Some typical values of the gap are 0.78 eV for FeAsS, 0 eV for GdMo6S8, 3.67 eV for ZnS and 0 eV for MnTa3S6.